Measured properties

As measured, Co0.9Ir0.1Sb2.7As0.3 (Im-3, skutterudite, lattice part) is found to have a thermal conductivity of 2.5 W/(m K).
As measured, Si3N4 (ceramic, highest value, sintered with Y2O3-MgO) is found to have a thermal conductivity of 177 W/(m K).
As measured, Al2O3 (R-3c, α, approximate mean over crystal directions, 373 K) is found to have a thermal conductivity of 30 W/(m K).
Ge (273 K) was studied experimentally, and its thermal conductivity equals 70 W/(m K).
As measured, Ge (approximate maximum, natural isotope mixture, 20 K) is found to have a thermal conductivity of 1000 W/(m K).
Sc2O3 (Ia-3, bixbyite) was studied experimentally, and its thermal conductivity equals 16.5 W/(m K).
Cu (773 K) was studied experimentally, and its thermal conductivity equals 360 W/(m K).
As measured, Fe (commercial-purity iron, 273 to 373 K) is found to have a thermal conductivity of 73.2 W/(m K).
Ti4AlN2.9 (lattice part, 298 K) was studied experimentally, and its thermal conductivity equals 9.2 W/(m K).
As measured, BeO (800 K) is found to have a thermal conductivity of 69.9 W/(m K).
Ce (273 to 373 K) was studied experimentally, and its thermal conductivity equals 13 W/(m K).
As measured, Ni (smelted pure nickel, 373 K) is found to have a thermal conductivity of 82.872 W/(m K).
VC was studied experimentally, and its thermal conductivity equals 24.8 W/(m K).
CaF2 (100 K) was studied experimentally, and its thermal conductivity equals 40 W/(m K).
As measured, SiC (hexagonal) is found to have a thermal conductivity of 400 W/(m K).
As measured, AlN (P63mc, ceramic, wurtzite, sintered substrate) is found to have a thermal conductivity of 230 W/(m K).
Rb (Im-3m, bcc, solid at melting point, 312 K) was studied experimentally, and its thermal conductivity equals 58.1 W/(m K).
As measured, BaZrO3 (perovskite, 1273 K) is found to have a thermal conductivity of 3.42 W/(m K).
As measured, Cu (approximate value) is found to have a thermal conductivity of 390 W/(m K).
Ni (298 K) was studied experimentally, and its thermal conductivity equals 90.5 W/(m K).
Re (293 K) was studied experimentally, and its thermal conductivity equals 48.2 W/(m K).
As measured, Sn (103 K) is found to have a thermal conductivity of 81.6 W/(m K).
As measured, HfB2 (ceramic, hot-pressed at 2000 C, no additive, 473 K) is found to have a thermal conductivity of 100 W/(m K).
Al (99% pure, 103 K) was studied experimentally, and its thermal conductivity equals 220 W/(m K).